Values from experiment

SrF2 by measurement -> cohesive energy 368.3 kcal/mol
Ho (P63/mmc, hcp, heat of sublimation at 25 C, 298 K) by measurement -> cohesive energy 72.33 kcal/mol
Nb (heat of sublimation at 298 K, 298 K) by measurement -> cohesive energy 175 kcal/mol
Be (heat of sublimation at 25 C, 298 K) by measurement -> cohesive energy 78 kcal/mol
P4O10 (amorphous, 298 K) by measurement -> cohesive energy 1626.8 kcal/mol
C (diamond) by measurement -> cohesive energy 170 kcal/mol
Lu (P63/mmc, hcp, enthalpy of atomization, 298 K) by measurement -> cohesive energy 102.2 kcal/mol
AlP (four-coordinate structure) by measurement -> cohesive energy 193 kcal/mol
Ni (enthalpy of atomization) by measurement -> cohesive energy 102.8 kcal/mol
Be (sublimation enthalpy to monatomic gas at 298 K, 298 K) by measurement -> cohesive energy 77.9 kcal/mol
Sb (heat of sublimation to free atoms, 298 K) by measurement -> cohesive energy 60.8 kcal/mol
Tm (heat of atomization at 298 K, 298 K) by measurement -> cohesive energy 58 kcal/mol
CdS by measurement -> cohesive energy 128 kcal/mol
Po (enthalpy of formation of gaseous atoms at 298 K, 298 K) by measurement -> cohesive energy 34.5 kcal/mol
B (sublimation enthalpy to monatomic gas at 298 K, 298 K) by measurement -> cohesive energy 135 kcal/mol
Mo (standard enthalpy of atomization at 298 K, 298 K) by measurement -> cohesive energy 155.5 kcal/mol
Al (enthalpy of atomisation at 298.15 K, 298.15 K) by measurement -> cohesive energy 77.5 kcal/mol
Ni (Fm-3m, fcc) by measurement -> cohesive energy 101 kcal/mol
Pt (enthalpy of formation of gaseous atoms, 298 K) by measurement -> cohesive energy 135 kcal/mol
Bi (heat of atomization, 300 K) by measurement -> cohesive energy 49.5 kcal/mol
Ag (latent heat of vaporization) by measurement -> cohesive energy 69.4 kcal/mol
Rb (atomisation enthalpy at 300 K, 300 K) by measurement -> cohesive energy 20 kcal/mol
Na (heat of sublimation at 0 K, 0 K) by measurement -> cohesive energy 26.2 kcal/mol
InAs by measurement -> cohesive energy 144.3 kcal/mol
Mg (P63/mmc, hcp, sublimation enthalpy at 298 K, 298 K) by measurement -> cohesive energy 35.91 kcal/mol
Hg (solid, heat of sublimation, approximate) by measurement -> cohesive energy 15 kcal/mol
V (Im-3m, bcc, enthalpy of atomization, 298 K) by measurement -> cohesive energy 123 kcal/mol
Bi (heat of atomization at 300 K, 300 K) by measurement -> cohesive energy 50 kcal/mol
Ag (internal heat of sublimation, 298 K) by measurement -> cohesive energy 68.5 kcal/mol
AlAs by measurement -> cohesive energy 178 kcal/mol
C (diamond) by measurement -> cohesive energy 171 kcal/mol
K2S (Fm-3m, antifluorite) by measurement -> cohesive energy 211.8 kcal/mol